Measured properties

compound, source, transition pressure [kbar]
"SmS (Fm-3m, NaCl type, to isostructural NaCl-type metallic phase)", lab-measured, 6.5
"Y2(Pt(CN)4)3(H2O)21 (to unspecified high-pressure phase, 295 K)", lab-measured, 5
"ZnS (to metallic phase, increasing pressure, 298 K)", lab-measured, 162
Fe (to ε-Fe), lab-measured, 150
"PbSe (second transition, from intermediate high-pressure phase)", lab-measured, 160
"KBr (volume ratio drops 0.912 to 0.807, 298 K)", lab-measured, 18
"CsNiF3 (CsNiF3-I, to CsNiF3-II, at elevated temperature)", lab-measured, 5
"SmS (black, to collapsed gold intermediate-valence phase, isostructural)", lab-measured, 6.5
"RbI (Fm-3m, NaCl type, to CsCl structure)", lab-measured, 4
GaSb, lab-measured, 62
"SiO2 (coesite, to stishovite, 1273 K)", lab-measured, 95
"NiF2 (orthorhombic rutile-related, to distorted fluorite, cubic; approximate, 298 K)", lab-measured, 85